Experimental results

Q: What Curie temperature has been measured for Ni75Al12Fe13 (Fm-3m, powder, disordered fcc (γ), disordered by ball milling)?
A: 550 K.

Q: What Curie temperature has been measured for Mn4Si7 (bulk sample)?
A: 40 K.

Task: give the experimental result for Tb3Fe5O12.
Answer: Curie temperature 553 K

Q: What Curie temperature has been measured for Nd2Fe16CoN3 (R-3m, powder, Th2Zn17 type)?
A: 773 K.